[experimental] Bi (along c, 300 K): thermal conductivity = 5.3 W/(m K)
[experimental] MgO (Fm-3m, periclase, 366.5 K): thermal conductivity = 38 W/(m K)
[experimental] Y2O3 (ceramic): thermal conductivity = 11 W/(m K)
[experimental] GaAs (2e+16 carriers per cm³, n-type, carriers at 77 K, 150 K): thermal conductivity = 105 W/(m K)
[experimental] Pt: thermal conductivity = 71.13 W/(m K)
[experimental] Cu0.7Zn0.3 (brass, 70% Cu + 30% Zn, 293 K): thermal conductivity = 109 W/(m K)
[experimental] Cu (99.999% pure, annealed, 150 K): thermal conductivity = 450 W/(m K)
[experimental] HgCl (calomel, along c, 298 K): thermal conductivity = 1.4 W/(m K)
[experimental] Nb2AlC (211 MAX phase, lattice part, 298 K): thermal conductivity = 10 W/(m K)
[experimental] Al23O27N5 (Fd-3m, spinel, 500 K): thermal conductivity = 7 W/(m K)
[experimental] SiC (ceramic, hot-pressed, typical grade, 873 K): thermal conductivity = 51 W/(m K)
[experimental] PbTe (p- or n-type thermoelectric material, 450 K): thermal conductivity = 2.3 W/(m K)
[experimental] In0.914Pb0.086 (approximate, composition from weight percent, 77 K): thermal conductivity = 24 W/(m K)
[experimental] PbS (purest samples, 300 K): thermal conductivity = 2.51 W/(m K)
[experimental] C (amorphous, 100 K): thermal conductivity = 0.675 W/(m K)
[experimental] Mg2SiO4 (ceramic, forsterite, 4-12% porosity, 1273 K): thermal conductivity = 2.1 W/(m K)
[experimental] Ir (solid at the melting point, 2719 K): thermal conductivity = 95 W/(m K)
[experimental] Al2O3 (R-3c, sapphire): thermal conductivity = 45 W/(m K)
[experimental] Si3N4 (ceramic, gas-pressure sintered 1900 °C 48 h, Yb2O3 + MgO additives, 298 K): thermal conductivity = 118 W/(m K)
[experimental] PbTe (lattice part, at high temperature (exact temperature not stated)): thermal conductivity = 1.34 W/(m K)
[experimental] Cu (99.9% pure, 373 K): thermal conductivity = 380 W/(m K)
[experimental] Zn (298 K): thermal conductivity = 121.3 W/(m K)
[experimental] Sb2Te3 (doped thermoelectric material): thermal conductivity = 4.7 W/(m K)
[experimental] Cu (99.9-99.95% purity): thermal conductivity = 400 W/(m K)